Measured properties

Q: What density has been measured for SrMgF4 (Cmcm, powder, X-ray density)?
A: 3.9 g/cm³.

Task: give the experimental result for Cl2 (solid).
Answer: density 2.09 g/cm³

Q: What density has been measured for Mg0.8Fe0.2SiO3 (Pbca, orthorhombic pyroxene, 298 K)?
A: 3.354 g/cm³.

Task: give the experimental result for ICl3.
Answer: density 3.1 g/cm³

Task: give the experimental result for IrF6.
Answer: density 4.82 g/cm³

Q: What density has been measured for FeS2 (Pa-3, pyrite)?
A: 5.005 g/cm³.

Task: give the experimental result for KrF2 (solid).
Answer: density 3.24 g/cm³

Task: give the experimental result for Zn(OH)2 (sweetite, calculated from X-ray cell).
Answer: density 3.41 g/cm³